Experimental results

- Zr (β, chemical diffusion, for N, 1193 to 1913 K): diffusion prefactor D0 (experimental) 0.015 cm²/s
- Si (positive interstitial, from pairing kinetics with boron, for Cr, 297 to 369 K): diffusion prefactor D0 (experimental) 0.06 cm²/s
- Ag0.864Cd0.136 (for Cd, 773 to 1173 K): diffusion prefactor D0 (experimental) 0.22 cm²/s
- Na (bcc, for Na): diffusion prefactor D0 (experimental) 0.24 cm²/s
- Si (singly positive vacancy term, at n = ni, for B): diffusion prefactor D0 (experimental) 0.72 cm²/s
- NaCl (for Cd, 803 to 928 K): diffusion prefactor D0 (experimental) 0.0039 cm²/s
- GaAs (high ambient arsenic pressure, for S, 1173 to 1473 K): diffusion prefactor D0 (experimental) 0.018 cm²/s
- Ni (fcc, for Ni): diffusion prefactor D0 (experimental) 1.8 cm²/s